NiO (for S, 1273 to 1363 K) | experimental | diffusion prefactor D0 0.00387 cm²/s
GaAs (low concentration limit, average D, for Sn) | experimental | diffusion prefactor D0 0.038 cm²/s
Si (interstitial diffusion, for Co, 973 to 1373 K) | experimental | diffusion prefactor D0 0.0009 cm²/s
LaNi5H6.5 (β, for H, 331 to 375 K) | experimental | diffusion prefactor D0 0.14 cm²/s